compound, source, standard entropy [J/(mol K)]
"SiO2 (cristobalite, 298 K)", experimental, 43
In2S3 (298.15 K), experimental, 164
LiOH(H2O), experimental, 74
"FeCl3 (molysite, 298.15 K)", experimental, 142
Cr3C2 (298 K), experimental, 86
SeO2 (tetragonal), experimental, 67
Na2B4O7 (298.15 K), experimental, 189
KCN (298 K), experimental, 128
MgCl2 (298 K), experimental, 90
"Al2O3(H2O)3 (gibbsite (bayerite), 298.15 K)", experimental, 137
"Mg3Si2O5(OH)4 (chrysotile, 298 K)", experimental, 221
BaTe (298 K), experimental, 100
CaO (298 K), experimental, 38
"HgS (metacinnabar, 298 K)", experimental, 88
"NH4Cl (solid, 298 K)", experimental, 96
Ga2Te3 (298 K), experimental, 223